| composition | refractive index, measured |
|---|---|
| AgCl (at 2000 nm) | 2.0061 |
| As40Se60 (amorphous, film, at 632.8 nm, after light exposure, film under 100 nm thick) | 3.316 |
| Ca2P2O7 (at 589 nm, least principal value) | 1.584 |
| Sb2O3 (film, at 550 nm) | 2 |
| Au (film, at 650 nm, vacuum-deposited thin film) | 0.142 |
| Al2O3 (R-3c, at 589.3 nm, sapphire, 293 K) | 1.769 |
| K4CdCl6 (at 589 nm, least principal value) | 1.5906 |
| TiO2 (P42/mnm, at 1014 nm, rutile, fully oxidized, along c) | 2.746 |
| Ca4B10O19(H2O)7 (at 589 nm, priceite, greatest principal value) | 1.597 |
| SiO2 (at 589 nm, cristobalite, middle principal value) | 1.487 |
| Al2O3 (R-3c, at 6200 nm, corundum, absorbing region, 293 K) | 1.51 |
| ZnCO3 (R-3c, at 589 nm, smithsonite, in the basal plane) | 1.85 |
| Al2SiO4F2 (at 589 nm, topaz, greatest principal value) | 1.618 |
| NH4F (at 589 nm, solid, along c) | 1.316 |
| KAl3Si3O10(OH)2 (at 633.6 nm, muscovite, slow ray, thin mica sheet, in the basal plane) | 1.598 |
| ZrO2 (P21/c, at 589 nm, baddeleyite, natural mineral, middle principal value) | 2.19 |